| composition | band gap [eV], experimental |
|---|---|
| In(PO3)3 | 5.6 |
| SnSe (α) | 0.86 |
| Na3AgSnS4 (monoclinic) | 2.7 |
| AgI (P63mc, wurtzite, 300 K) | 2.8 |
| ZrO2 (film, XPS energy-loss onset, O 1s energy loss) | 5.6 |
| Al2O3 (parallel orientation) | 8.8 |
| Sm2Ge2Se7 | 1.68 |
| ZnS (P63mc, wurtzite, direct, polarisation average, 298 K) | 3.8 |
| CuIn3Se5 (ordered vacancy compound) | 1.18 |
| AgBr | 2.7 |
| Ar (solid, exciton series limit, solidified gas, electron energy loss) | 13.85 |
| GeS (298 K) | 1.77 |